Laboratory data

Researchers measured NH4NO3 (Pm-3m, G0_8 cubic) and found that its melting point is 169.6 °C.

Researchers measured K2CO3 and found that its melting point is 909 °C.

When BaB2O4 (congruent) is measured, the melting point is 1105 °C.

When K2PO3(H2O)4 is measured, the melting point is 40 °C.

Researchers measured MnSb (P63/mmc, NiAs type) and found that its melting point is 809 °C.

Researchers measured TiC and found that its melting point is 3140 °C.

When PtF5 is measured, the melting point is 76 °C.

Researchers measured CaYb2F8 and found that its melting point is 1050 °C.

Researchers measured Hg(B5H8)2 and found that its melting point is 78 °C.

When MgF2 (tetragonal) is measured, the melting point is 1263 °C.

Researchers measured MgF2 and found that its melting point is 1248 °C.

When EuF2 is measured, the melting point is 1416 °C.

When RbBr0.62Cl0.38 (solid solution, melting minimum) is measured, the melting point is 682 °C.

When Cr3C2 is measured, the melting point is 1815 °C.

When AsCl3 is measured, the melting point is -18 °C.

Researchers measured NaHg (incongruent (peritectic)) and found that its melting point is 210 °C.

Researchers measured Si and found that its melting point is 1426 °C.

When BaCdGeS4 (orthorhombic) is measured, the melting point is 921 °C.

When LiNbO3 (R3c, stoichiometric composition) is measured, the melting point is 1250 °C.

Researchers measured K (Im-3m, bcc) and found that its melting point is 63.4 °C.

When ZnO (under overpressure in oxygen-containing atmosphere) is measured, the melting point is 1975 °C.

When CsTiCl3 is measured, the melting point is 932 °C.

When (NH3OH)2SO4 is measured, the melting point is 170 °C.

Researchers measured Ca2B2O5 and found that its melting point is 1312 °C.